Experimental results

composition & method & density [g/cm³] \\
\hline
CaBa(CO3)2 (P21/m, barytocalcite) & experiment & 3.66 \\
Na2N2O2 & experiment & 2.47 \\
NiAs (nickeline) & experiment & 7.79 \\
MoCl2 & experiment & 3.718 \\
BeO (P63mc, wurtzite, X-ray density) & experiment & 3.01 \\
AgI (iodyrite, hexagonal) & experiment & 5.68 \\
NaIO3 (288 to 298 K) & experiment & 4.27 \\
LaAlO3 (rhombohedral perovskite) & experiment & 6.51 \\
PbWO4 (I41/a, stolzite, X-ray density) & experiment & 8.408 \\
SiO2 (orthorhombic, 298 K) & experiment & 2.26 \\
Nb2N & experiment & 8.08 \\
TiCl4 (194 K) & experiment & 2.06 \\